When AlN (w) is measured, the band gap is 6.23 eV.